Fe0.7Co0.3 (K1; composition in %, 293 K) was studied experimentally, and its magnetic anisotropy constant equals 0.01 MJ/m³.

As measured, Co (hcp, uniaxial constant Ku) is found to have a magnetic anisotropy constant of 0.46 MJ/m³.

Fe2O3 (inverse spinel) was studied experimentally, and its magnetic anisotropy constant equals -0.0046 MJ/m³.

BaFe18O27 (W-type, K1, 293 K) was studied experimentally, and its magnetic anisotropy constant equals 0.3 MJ/m³.

Co0.9896Fe0.0104 (P63/mmc, double hcp (ABAC), Ku1, uniaxial, in 32 kOe field, 4.2 K) was studied experimentally, and its magnetic anisotropy constant equals -1 MJ/m³.

Co (hcp, uniaxial, bulk value, 298 K) was studied experimentally, and its magnetic anisotropy constant equals 0.41 MJ/m³.

As measured, Yb3Fe5O12 (Ia-3d, garnet, K1, 80 K) is found to have a magnetic anisotropy constant of -0.0039 MJ/m³.

Y2Fe14B (P42/mnm, 4.2 K) was studied experimentally, and its magnetic anisotropy constant equals 0.7 MJ/m³.

As measured, BaCo1.85Fe16.2O27 (uniaxial Ku1, 100 K) is found to have a magnetic anisotropy constant of -0.72 MJ/m³.

Fe14Gd2B (300 K) was studied experimentally, and its magnetic anisotropy constant equals 1 MJ/m³.

Mn4N (film, uniaxial Ku, epitaxial (100) film on MgO(001), c/a 0.99) was studied experimentally, and its magnetic anisotropy constant equals 0.088 MJ/m³.

Fe0.10Co0.40Ni0.50 (Fm-3m, fcc, K1; alloy percentages not stated as at.% or wt.%, 671 K) was studied experimentally, and its magnetic anisotropy constant equals -0.00087 MJ/m³.

As measured, Fe (Im-3m, bcc, cubic K1, 298 K) is found to have a magnetic anisotropy constant of 0.047 MJ/m³.

Fe0.31Co0.25Ni0.44 (K1, Perminvar composition, converted from weight percent) was studied experimentally, and its magnetic anisotropy constant equals -0.0002 MJ/m³.

Co0.8Fe2.2O4 (77 K) was studied experimentally, and its magnetic anisotropy constant equals 0.44 MJ/m³.

BaFe12O19 (hexagonal, K1, 298 K) was studied experimentally, and its magnetic anisotropy constant equals 0.33 MJ/m³.